Laboratory data

[measured] SiO2 (powder, sand particles): Vickers hardness = 700 kgf/mm²
[measured] Pt0.546Ni0.454: Vickers hardness = 210 kgf/mm²
[measured] WC (HV0.2, 0.2 kgf load): Vickers hardness = 2080 kgf/mm²
[measured] Co (99.9% Co, 873 K): Vickers hardness = 62 kgf/mm²
[measured] Ni (film, electrodeposited bright nickel coating on steel): Vickers hardness = 300 kgf/mm²
[measured] Cu9S5 (digenite): Vickers hardness = 61 kgf/mm²
[measured] Ta (annealed, 99.98% pure, 298 K): Vickers hardness = 90 kgf/mm²
[measured] KB5O8(H2O)4 (5 g load, along c): Vickers hardness = 78.7 kgf/mm²
[measured] WC (hexagonal, microhardness): Vickers hardness = 1780 kgf/mm²
[measured] Fe5Zn21 (film, Γ1, face-centred cubic, HV0.025, layer in hot-dip galvanized coating): Vickers hardness = 505 kgf/mm²
[measured] Mo0.618Ta0.382 (77 K): Vickers hardness = 531 kgf/mm²
[measured] B4C: Vickers hardness = 3850 kgf/mm²